Cs2KFe(CN)6 (P21/n setting, 295 K) by measurement -> monoclinic angle β 90.16 °
Na3LiTi2(Si2O6)2O2(H2O)2 (lintisite) by measurement -> monoclinic angle β 91 °
NaCa2Mg4Al3Si6O22(OH)2 (pargasite, 298 K) by measurement -> monoclinic angle β 105.3 °
K2.0Ca1.7Na0.4Al5.3Si10.6O32(H2O)13.5 (phillipsite, 298 K) by measurement -> monoclinic angle β 124.8 °
La2(SeO4)3(H2O)12 by measurement -> monoclinic angle β 110.12 °
Sb3Cl11F4 by measurement -> monoclinic angle β 103.96 °
NiCl2(H2O)4 (monoclinic, 298 K) by measurement -> monoclinic angle β 100.5 °
Ni8Hg3S9 (donharrisite) by measurement -> monoclinic angle β 97.43 °
NaCa2Mg5AlSi7O22(OH)2 (edenite, 298 K) by measurement -> monoclinic angle β 105.2 °
Ca2CrO4(IO3)2 (dietzeite) by measurement -> monoclinic angle β 106.53 °
Cu2S (chalcocite, monoclinic (low form)) by measurement -> monoclinic angle β 116.35 °
BiPO4 (powder, monoclinic, hydrothermal nanorods about 80 nm wide) by measurement -> monoclinic angle β 103.64 °
IrBr3 (AlCl3 type, stacking disordered) by measurement -> monoclinic angle β 108.7 °
Er9La10S27 by measurement -> monoclinic angle β 122 °
YNbO4 (fergusonite (monoclinic), synthetic sample, C2/c setting) by measurement -> monoclinic angle β 134.07 °
K3Ga3Ge7Se20 (monoclinic, 153 K) by measurement -> monoclinic angle β 90.433 °